AgF2 (Pbca, orthorhombic) | experimental | magnetic order antiferromagnetic
Gd2Ni2Mg (P4/mbm, Mo2FeB2 type) | experimental | magnetic order antiferromagnetic
HoMo6S8 (Chevrel) | experimental | magnetic order ferromagnetic
CeSi1.83 | experimental | magnetic order ferromagnetic